Reported measurements

compound	saturation magnetisation (lab-measured) [T]
Mg1.154Mn0.137Fe1.760O4 (ceramic, 8% porosity, 300 K)	0.15